Reported measurements

- C (graphite, 293 K): heat capacity (experimental) 8.32 J/(mol K)
- Cu2O (printed as molar C_V, 298 K): heat capacity (experimental) 63.6 J/(mol K)